When MgSO4(H2O)7 (mean over temperature range, 291 to 319 K) is measured, the heat capacity is 89 cal/(mol K). Researchers measured Sb (293 K) and found that its heat capacity is 6 cal/(mol K). Researchers measured Ag2S (α, 298 K) and found that its heat capacity is 18 cal/(mol K). Researchers measured Mo2S3 (298 K) and found that its heat capacity is 28 cal/(mol K).